Values from experiment

| formula | activation energy of ionic conduction [eV], measured |
|---|---|
| Ce0.8Sm0.18Ba0.02O1.89 (ceramic, total conductivity in air, oxygen content nominal, for O, 873 to 1173 K) | 0.76 |